Laboratory data

## SiO2 (polycrystal, cristobalite, 293 to 873 K)
Measured results
linear thermal expansion coefficient: 27.1 10⁻⁶/K

## Si3N4 (β, average over axes, 300 K)
Measured results
linear thermal expansion coefficient: 1.5 10⁻⁶/K